Experimental results

| formula | cohesive energy [kcal/mol], experimental |
|---|---|
| Ti (heat of sublimation at melting point) | 107.7 |
| Co (sublimation enthalpy to monatomic gas at 298 K, 298 K) | 101.6 |
| K (heat of sublimation at 0 K, 0 K) | 21.85 |
| Fe (heat of sublimation, 298 K) | 96.7 |